Experimental results

Li2CdGeS4 (powder, direct, diffuse reflectance) was studied experimentally, and its optical gap equals 3.1 eV. As measured, Ga2O3 (C2/m, film, β, direct, from α^2 against photon energy, optical transmission) is found to have an optical gap of 4.8 eV. As measured, Bi2S3 (film, indirect, film in aqueous Na2S, photocurrent spectroscopy) is found to have an optical gap of 1.2 eV. ZnO (diffuse reflectance spectroscopy) was studied experimentally, and its optical gap equals 3.1 eV.